With a band gap of about 1.96 eV, Cs₂AgTlCl₆ is a semiconductor. What is the band gap of Tl₂SnS₃? It is 1.44 eV. AuTl₂ has a band gap of 0 eV. It is a metal. Tl₂Mn₂O₇ has a band gap of 1.6 eV.